Measured properties

Researchers measured HgO (red, 298 K) and found that its heat capacity is 44.09 J/(mol K).
When S (monoclinic, mean over 0-33 C, free of insoluble S, 273 to 306 K) is measured, the heat capacity is 23.8 J/(mol K).
Researchers measured ZnO (298 K) and found that its heat capacity is 38.49 J/(mol K).
When Ag3Al (298 K) is measured, the heat capacity is 101 J/(mol K).
When ZnO (P63mc, wurtzite, 298 K) is measured, the heat capacity is 40.26 J/(mol K).
Researchers measured Bi (273 K) and found that its heat capacity is 25.37 J/(mol K).
Researchers measured (NH4)2SO4 (298 K) and found that its heat capacity is 187.07 J/(mol K).
Researchers measured KF (cubic) and found that its heat capacity is 50.3 J/(mol K).
When NH4NO3 (IV, 298 K) is measured, the heat capacity is 139.3 J/(mol K).
When C (graphite, 298.15 K) is measured, the heat capacity is 8.5 J/(mol K).
Researchers measured NbC (300 K) and found that its heat capacity is 36.9 J/(mol K).
When Gd2O3 (298.15 K) is measured, the heat capacity is 105.6 J/(mol K).
When Al2TiO5 (ceramic, 298 K) is measured, the heat capacity is 130 J/(mol K).
When Co(OH)2 (precipitated) is measured, the heat capacity is 97.064 J/(mol K).
When CaCl2(H2O)6 is measured, the heat capacity is 317 J/(mol K).
When FeS2 (Pa-3, pyrite, mean over 0-100 C, 273 to 373 K) is measured, the heat capacity is 64.44 J/(mol K).
When W (298 K) is measured, the heat capacity is 24.31 J/(mol K).
Researchers measured AlSb (F-43m, zincblende) and found that its heat capacity is 48.4 J/(mol K).
Researchers measured Na3AlF6 (cryolite, mean over range, 289 to 328 K) and found that its heat capacity is 222 J/(mol K).
Researchers measured Be (polycrystal) and found that its heat capacity is 16.76 J/(mol K).
Researchers measured SiC (300 K) and found that its heat capacity is 27 J/(mol K).
When Nb (Im-3m, bcc) is measured, the heat capacity is 25.1 J/(mol K).
When Ca3SiO5 (298 K) is measured, the heat capacity is 171.9 J/(mol K).
Researchers measured Au (298.46 K) and found that its heat capacity is 25.45 J/(mol K).
Researchers measured ZrF4 and found that its heat capacity is 103 J/(mol K).
When Al2O3 (ceramic, alumina, 300 K) is measured, the heat capacity is 78 J/(mol K).
When SrTiO3 (cubic, 300 K) is measured, the heat capacity is 100 J/(mol K).
Researchers measured BN (298 K) and found that its heat capacity is 20 J/(mol K).
Researchers measured MgF2 (P42/mnm) and found that its heat capacity is 63.77 J/(mol K).
When SiC (ceramic, α, pressureless-sintered dense commercial ceramic) is measured, the heat capacity is 25.2 J/(mol K).
Researchers measured Ca2SiO4 (Pnnm, β, 298 K) and found that its heat capacity is 128.6 J/(mol K).
When Na2B4O7 (318 K) is measured, the heat capacity is 198 J/(mol K).